Reported measurements

formula, source, density [g/cm³]
"As2O5(MoO3)6(H2O)18 (trigonal, 293 K)", lab-measured, 2.493
K2S3, lab-measured, 2.14
Th (140 K), lab-measured, 11.758
Mn2CuO4, lab-measured, 5.01
Gd2(SO4)3, lab-measured, 4.1
"Mo2Ni3P (P63/mmc, MgZn2 type, X-ray density)", lab-measured, 9.15
"MgHPO4(H2O)3 (newberyite, 288 K)", lab-measured, 2.123
Ga2Te3 (1013 K), lab-measured, 5.346
Al9Fe2Si4O23(OH) (staurolite), lab-measured, 3.825
CsIO3 (monoclinic), lab-measured, 4.85
"FeO(OH) (Pnma, goethite, specific gravity of mineral)", lab-measured, 4.37
"Mg2SiO4 (Pnma, olivine)", lab-measured, 3.225
Ag3Sb, lab-measured, 9.88
"Fe2(SO4)3(H2O)10 (P-1, quenstedtite)", lab-measured, 2.147
SiO2 (β-tridymite), lab-measured, 2.25
"V (99.74% V, hot-rolled and annealed)", lab-measured, 6.05